Task: give the experimental result for ZrB2 (hot hardness, 1173 K).
Answer: not stated hardness 7 GPa